Measured properties

Experiments find that Sb2Te3 (film, 1.3e+20 carriers per cm³, p-type, as-deposited nearly amorphous sputtered film, Te-rich (66 at% Te)) has a Seebeck coefficient of 148 μV/K.
Experiment gives Sn0.74Pb0.20Ti0.06Se (polycrystal, 2.5e+16 carriers per cm³, n-type, perpendicular to pressing direction, 773 K) a Seebeck coefficient of -450 μV/K.
Experiment gives MgAg0.97Sb0.99 (polycrystal, 2.7e+19 carriers per cm³, α, p-type, nanostructured, hot pressed, heated sample, 300 K) a Seebeck coefficient of 256 μV/K.
Experiment gives PbNi0.01Se (polycrystal, 3.4e+19 carriers per cm³, face-centred cubic, n-type, 300 K) a Seebeck coefficient of -66 μV/K.
Experiment gives GeTe (amorphous, film, 1e+18 carriers per cm³, p-type, approximate, independent of temperature, Hall carrier density order of magnitude) a Seebeck coefficient of 900 μV/K.
Experiments find that Mg2Sn0.749Ge0.176Si0.06Sb0.015 (polycrystal, 1.9e+20 carriers per cm³, n-type, Sb-doped, hot-pressed) has a Seebeck coefficient of -145 μV/K.
Experiments find that Na0.01Sn0.99Se (polycrystal, 1.5e+19 carriers per cm³, p-type, perpendicular to pressing direction, 800 K) has a Seebeck coefficient of 267 μV/K.
Experiment gives Fe (200 K) a Seebeck coefficient of 17 μV/K.
Experiments find that Ho (100 K) has a Seebeck coefficient of -6.7 μV/K.
Experiment gives Pt (300 K) a Seebeck coefficient of -5.3 μV/K.
Experiments find that Tl2Ba2CaCu2O8 (approximate value, along c, 298 K) has a Seebeck coefficient of 30 μV/K.
Experiments find that Tl2Ba2CaCu2O8 (Tl-2212, approximate, in the basal plane, 298 K) has a Seebeck coefficient of 14 μV/K.